Laboratory data

composition	unit cell (lab-measured)
TiCr2 (Fd-3m, C15)	a = 6.932 Å
CaNaSb2O6F (Fd-3m, pyrochlore)	a = 10.3 Å
BaSi2O5 (orthorhombic)	a = 4.629 Å
Gd2Y4Fe23 (Fm-3m, powder, Th6Mn23 type)	a = 12.114 Å
Ca2Al(OH)6Br(H2O)2	a = 5.75 Å, c = 8.1 Å
Yb0.5Eu0.5Fe2O4 (R-3m, YbFe2O4 type)	a = 3.486 Å
RbFeS2	a = 7.22 Å, b = 11.7 Å, c = 5.42 Å
HoBa2Cu3O7 (orthorhombic 1-2-3)	a = 3.822 Å, b = 3.888 Å, c = 11.67 Å
Mn (P4132, β, A13, phase stable above 710 C)	a = 6.315 Å
SiO2 (coesite, monoclinic setting with gamma = 120 deg, 296 K)	a = 7.143 Å, c = 12.36 Å
Na2SO4 (thenardite, 298 K)	a = 9.821 Å, b = 12.304 Å, c = 5.863 Å
H8V6O16 (doloresite)	b = 2.99 Å, c = 4.83 Å